YAlO3 (along c, 100 K) | measured | linear thermal expansion coefficient 3 10⁻⁶/K
(ZrO2)0.97(Y2O3)0.03 (P42/nmc, tetragonal, along c, 298 to 873 K) | measured | linear thermal expansion coefficient 10.91 10⁻⁶/K